Experiments find that Si3N4 (ceramic, engine ceramic) has a linear thermal expansion coefficient of 3.2 10⁻⁶/K. Experiments find that TiAl (P4/mmm, L1_0) has a linear thermal expansion coefficient of 11 10⁻⁶/K. Experiments find that SiO2 (amorphous, quartz glass, transparent quartz glass, 393 to 693 K) has a linear thermal expansion coefficient of 0.6 10⁻⁶/K. Experiment gives CuInSe2 a linear thermal expansion coefficient of 9.5 10⁻⁶/K. Experiments find that Al (approximate value, 298 K) has a linear thermal expansion coefficient of 23 10⁻⁶/K. Experiments find that NbC (Fm-3m, fcc B1, 298 K) has a linear thermal expansion coefficient of 6 10⁻⁶/K. Experiment gives Al2O3 (ceramic, sintered, density 3.85 g/cm3, 293 to 1273 K) a linear thermal expansion coefficient of 8 10⁻⁶/K. Experiments find that NbC (fcc) has a linear thermal expansion coefficient of 6.7 10⁻⁶/K. Experiment gives Pb (99.73+% pure, 290 to 373 K) a linear thermal expansion coefficient of 29.3 10⁻⁶/K. Experiments find that Al2O3 (ceramic, 99.5% pure, 298 to 773 K) has a linear thermal expansion coefficient of 7.6 10⁻⁶/K. Experiment gives HfW2O8 (β, cubic) a linear thermal expansion coefficient of -5.5 10⁻⁶/K. Experiment gives Pt (Fm-3m, fcc (A1), 273 to 373 K) a linear thermal expansion coefficient of 8.9 10⁻⁶/K. Experiment gives Na (273 to 323 K) a linear thermal expansion coefficient of 70 10⁻⁶/K. Experiment gives Li (100 K) a linear thermal expansion coefficient of 22.5 10⁻⁶/K. Experiments find that Au (1300 K) has a linear thermal expansion coefficient of 22.1 10⁻⁶/K. Experiments find that Nb2SnC (along c) has a linear thermal expansion coefficient of 14.5 10⁻⁶/K. Experiments find that Al2O3 (R-3c, sapphire) has a linear thermal expansion coefficient of 7.9 10⁻⁶/K. Experiments find that CuCl (F-43m, sphalerite, pressed samples, 300 K) has a linear thermal expansion coefficient of 12 10⁻⁶/K. Experiments find that LaCrO3 (perovskite, in wet air, oxygen content 3-delta, 320 to 1270 K) has a linear thermal expansion coefficient of 8 10⁻⁶/K. Experiment gives TaC (ceramic, mean up to the stated temperature) a linear thermal expansion coefficient of 6.7 10⁻⁶/K. Experiment gives Hg (solid, along c, 153 K) a linear thermal expansion coefficient of 49.6 10⁻⁶/K. Experiments find that (ZrO2)0.92(Sc2O3)0.08 (ceramic, 300 to 1273 K) has a linear thermal expansion coefficient of 10.4 10⁻⁶/K. Experiments find that Ni (800 K) has a linear thermal expansion coefficient of 15.2 10⁻⁶/K. Experiment gives In (tetragonal, along c, 400 K) a linear thermal expansion coefficient of -34.8 10⁻⁶/K.